- SnBi2Te4 (trigonal): unit cell (measured) c = 41.6 Å
- SmCr3S6 (orthorhombic): unit cell (measured) a = 12.9 Å, b = 11 Å, c = 10.63 Å
- ZnS (α, hexagonal): unit cell (measured) a = 3.814 Å, c = 6.257 Å
- Ti0.38Al0.62N (Fm-3m, film, B1 NaCl type): unit cell (measured) a = 4.17 Å
- KAlGe3O8 (high sanidine, 298 K): unit cell (measured) a = 8.819 Å, b = 13.559 Å, c = 7.453 Å
- Pd6PH0.39 (Pd6P type, at 800 kPa gas pressure): unit cell (measured) a = 5.685 Å, b = 9.464 Å, c = 8.21 Å
- Nb6C5 (monoclinic, carbon-ordered): unit cell (measured) a = 5.46 Å, b = 9.458 Å, c = 5.46 Å
- HfC0.90 (83 K): unit cell (measured) a = 4.635 Å
- Fe2B (tetragonal): unit cell (measured) a = 5.132 Å
- CaZrTi2O7 (zirconolite): unit cell (measured) b = 7.26 Å
- Hg0.5Pb0.5Ba2Ca4Cu5O12 (tetragonal, oxygen content 12+delta): unit cell (measured) a = 3.853 Å, c = 22.172 Å
- TiFe: unit cell (measured) a = 2.975 Å
- H2 (Fm-3m, cubic): unit cell (measured) a = 5.338 Å
- BaUO3.3 (powder, perovskite, pseudocubic cell, true symmetry orthorhombic): unit cell (measured) a = 4.4 Å
- CaCO3 (powder, hexagonal axes, phase in biochar gasified at 600 C): unit cell (measured) a = 4.991 Å, c = 17.09 Å
- Ti2AlN (211 MAX phase): unit cell (measured) a = 2.99 Å, c = 13.61 Å
- Cu0.972Sn0.028 (304 K): unit cell (measured) a = 3.643 Å
- Ca3Co3.8Ru0.2O9 (ceramic, misfit-layered, b2 of two misfit sublattices, nominal composition): unit cell (measured) b = 2.812 Å
- AlBeSiO4(OH) (euclase): unit cell (measured) a = 4.763 Å, b = 14.29 Å, c = 4.618 Å
- KAlSi3O8 (powder, microcline, potassium-exchanged, after hydrothermal oxygen exchange): unit cell (measured) a = 8.588 Å, b = 12.958 Å, c = 7.217 Å
- OsOF5 (cubic, high-temperature form): unit cell (measured) a = 6.143 Å
- Gd3Cl6N: unit cell (measured) a = 7.107 Å, b = 8.156 Å, c = 9.707 Å
- DyB66 (Fm-3c, YB66 type, metal-rich sample): unit cell (measured) a = 23.466 Å
- RbBO2 (293 K): unit cell (measured) a = 13.157 Å, c = 7.743 Å
- Ti: unit cell (measured) a = 2.95 Å, c = 4.686 Å
- FeF3 (Fd-3m, cubic pyrochlore, 298 K): unit cell (measured) a = 10.325 Å
- GdY5Fe23H16 (Fm-3m, powder, Th6Mn23 type): unit cell (measured) a = 12.52 Å
- BaPbO3 (perovskite): unit cell (measured) a = 4.27 Å
- AlSb (F-43m, zincblende): unit cell (measured) a = 6.11 Å
- Mg6Fe2(CO3)(OH)16(H2O)4 (P63/mmc, pyroaurite-2H): unit cell (measured) a = 3.113 Å, c = 15.61 Å
- Ga0.47In0.53As: unit cell (measured) a = 5.867 Å
- CuCr2Se3Cl: unit cell (measured) a = 10.377 Å